Measured properties

composition	spontaneous polarisation (measured) [μC/cm²]
Gd2(MoO4)3 (β)	0.17
RbLiSO4 (IV, along a, 441 K)	0.1